Values from experiment

Measurements on ZrZn2 yield a Curie temperature of 27.6 K.
By experiment, one obtains for U0.45Sb0.55 (amorphous, film) a Curie temperature of 135 K.
By experiment, one obtains for Pr0.3Gd0.2Sr0.41Ba0.09CoO3 (rhombohedral perovskite) a Curie temperature of 176 K.
Measurements on Sm0.54Sr0.46MnO3 yield a Curie temperature of 133 K.